Laboratory data

Li (low-temperature limit, calorimetric) by measurement -> Debye temperature 369 K
Ba8Cd7.6Ge38.4 (calorimetric) by measurement -> Debye temperature 192 K